Reported measurements

Experiments find that GdBa2Cu3O7 (film, epitaxial (001) MOCVD film on LaAlO3, oxygen annealed) has a unit cell of c = 11.71 Å.

Experiments find that NiS (R3m, powder, millerite) has a unit cell of a = 9.61 Å.

Experiments find that K2CS3(H2O) has a unit cell of a = 6.759 Å, b = 17.066 Å, c = 6.418 Å.

Experiment gives ThS (Fm-3m, B1) a unit cell of a = 5.69 Å.

Experiment gives RbHSO4 (monoclinic) a unit cell of a = 14.4 Å, b = 4.622 Å, c = 14.36 Å.

Experiments find that Ce5Ni6In11 (Pr5Ni6In11 type) has a unit cell of a = 14.6 Å, b = 14.601 Å, c = 4.413 Å.

Experiment gives Sr(NO2)2 (orthorhombic) a unit cell of a = 7.532 Å, b = 8.15 Å, c = 6.482 Å.

Experiment gives PbCr2S4 (hexagonal) a unit cell of c = 3.475 Å.

Experiments find that EuNi12B6 (R-3m, SrNi12B6 type) has a unit cell of a = 9.551 Å, c = 7.408 Å.

Experiments find that HfB (orthorhombic) has a unit cell of a = 6.517 Å, b = 3.218 Å, c = 4.919 Å.

Experiments find that Ti3O (298 K) has a unit cell of c = 9.56 Å.

Experiment gives Ca2N (R-3m, anti-CdCl2 type) a unit cell of a = 3.638 Å.